Values from experiment

- KCl: microindentation hardness (measured) 13.1 kgf/mm²
- ZnGeAs2 (I-42d, chalcopyrite): microindentation hardness (measured) 680 kgf/mm²